Experimental results

Ti4AlN3 by measurement -> bulk modulus 216 GPa
P (Pm-3m, powder, simple cubic, high-pressure phase, extrapolated to zero pressure) by measurement -> bulk modulus 95 GPa
Ni (Fm-3m, fcc, approximate value) by measurement -> bulk modulus 180 GPa
MgO (Fm-3m, periclase) by measurement -> bulk modulus 160.4 GPa
Mn (α) by measurement -> bulk modulus 120 GPa
Al68.7Pd21.7Mn9.6 (quasicrystal) by measurement -> bulk modulus 128 GPa
Fe0.808Co0.192 (isothermal, pressure derivative assumed 4) by measurement -> bulk modulus 169 GPa
Be (P63/mmc, hcp) by measurement -> bulk modulus 110 GPa
LaB6 (from measured elastic constants, 300 K) by measurement -> bulk modulus 163.2 GPa
NaCl (Fm-3m, NaCl-structure, 300 K) by measurement -> bulk modulus 23.84 GPa
Ti2GaN (hexagonal, fit to compression data up to about 50 GPa) by measurement -> bulk modulus 189 GPa
Si by measurement -> bulk modulus 99 GPa
TiO2 (P42/mnm, rutile, adiabatic, Hill average from single-crystal constants, 298 K) by measurement -> bulk modulus 215.51 GPa
RbBr (adiabatic, from single-crystal elastic constants, 298 K) by measurement -> bulk modulus 13.8 GPa
Al2O3 (R-3c, ceramic, corundum, 0% porosity, 298 K) by measurement -> bulk modulus 255.07 GPa
NaCl (powder, halite, isothermal) by measurement -> bulk modulus 23.8 GPa